Experiment gives Pd (273.1 K) a Seebeck coefficient of -9.5 μV/K.